Experiment gives Sm3Ge1.48Se7 (hexagonal, calculated from X-ray cell) a density of 6.5 g/cm³.

Experiment gives CrF3 a density of 3.8 g/cm³.

Experiment gives W2N a density of 18 g/cm³.

Experiments find that K (solid at the melting point, 335.1 K) has a density of 0.85 g/cm³.

Experiments find that CaB2O4(H2O)4 (frolovite) has a density of 2.1 g/cm³.

Experiments find that CuSbS2 (Pnma, chalcostibite, calculated from X-ray cell) has a density of 5 g/cm³.

Experiments find that MnSO3(H2O)3 (Pnma) has a density of 2.4 g/cm³.

Experiment gives La (γ bcc) a density of 6 g/cm³.